Laboratory data

Cs2PtCl6 (cubic, for Pt-Cl) by measurement -> bond length 2.34 Å
Cr2O3 (eskolaite, mean of six cation-oxygen distances in octahedral site, for Cr-O) by measurement -> bond length 1.99 Å
Se (amorphous, first RDF peak, for Se-Se) by measurement -> bond length 2.3 Å
Y3Fe5O12 (Ia-3d, garnet, dodecahedral c site, shorter four bonds, for Y-O) by measurement -> bond length 2.37 Å